Measured properties

By experiment, one obtains for Fe (at interstitial positive muon, not at host nucleus; negative sign; dipolar and Lorentz fields subtracted, for mu+) a hyperfine field of 11.1 kOe.
Measurements on Fe3B (crystalline compound, middle-field of three inequivalent Fe sites, for Fe) yield a hyperfine field of 275 kOe.